Reported measurements

Experiments find that TiO2 (I41/amd, film, anatase, undoped, sputtered, annealed at 400 °C) has an optical gap of 3.12 eV.